Values from experiment

When Si (Fd-3m, diamond, 888 K) is measured, the elastic constant C44 is 75.3 GPa.
When RbF (Fm-3m, NaCl structure, adiabatic, extrapolated to 0 K, 0 K) is measured, the elastic constant C44 is 9.52 GPa.
Researchers measured GaS (P63/mmc, β) and found that its elastic constant C44 is 13.3 GPa.
When Cu (298 K) is measured, the elastic constant C44 is 75.1 GPa.
Researchers measured Si and found that its elastic constant C44 is 79.55 GPa.
Researchers measured Mg1.7Fe0.22SiH0.16O4 (Fd-3m, ringwoodite, hydrous, 1.0 wt% H2O, zero-pressure value from fit) and found that its elastic constant C44 is 112.2 GPa.
Researchers measured Ti (hexagonal, adiabatic, 298 K) and found that its elastic constant C44 is 47 GPa.
When InSb (F-43m, zincblende, 300 K) is measured, the elastic constant C44 is 30.71 GPa.
Researchers measured LiTaO3 and found that its elastic constant C44 is 94.9 GPa.
Researchers measured BaF2 (293 K) and found that its elastic constant C44 is 25.3 GPa.
When TiN (film, single-crystal film on MgO(001), from inversion of SAW dispersion) is measured, the elastic constant C44 is 163 GPa.
When Zr (hexagonal) is measured, the elastic constant C44 is 33 GPa.
When Y3Al5O12 (Ia-3d, garnet, Nd-doped) is measured, the elastic constant C44 is 115 GPa.
When Yb (Fm-3m, fcc) is measured, the elastic constant C44 is 17.7 GPa.
Researchers measured Si3N4 (298 K) and found that its elastic constant C44 is 108 GPa.
When Sn (white, 198 K) is measured, the elastic constant C44 is 23.64 GPa.
When Th (cubic, 300 K) is measured, the elastic constant C44 is 47.8 GPa.
When InAs (cubic, 293 K) is measured, the elastic constant C44 is 39.59 GPa.
Researchers measured BaF2 (cubic, 298 K) and found that its elastic constant C44 is 25.35 GPa.
When Y3Fe5O12 (298 K) is measured, the elastic constant C44 is 76.4 GPa.
When ZnO is measured, the elastic constant C44 is 42.5 GPa.
When Bi2ZnB2O7 (orthorhombic, 298 K) is measured, the elastic constant C44 is 58 GPa.
When SiO2 (α-quartz, isothermal, constant field, 298 K) is measured, the elastic constant C44 is 58.2 GPa.
When H2O (ice, hexagonal, 257 K) is measured, the elastic constant C44 is 3.09 GPa.